Experiment gives LiTaO3 (at 3390 nm, r42, clamped) a Pockels coefficient of 15 pm/V.
Experiment gives GaAs (at 10600 nm, r14, unclamped) a Pockels coefficient of 1.6 pm/V.
Experiment gives SiO2 (quartz, r11 (printed r_xxx), clamped) a Pockels coefficient of 0.23 pm/V.
Experiments find that Ba2NaNb5O15 (at 633 nm, orthorhombic, r42, at 100 MHz) has a Pockels coefficient of 79 pm/V.